AgCl (for Ag) | experimental | interstitial migration energy 3.2 kcal/mol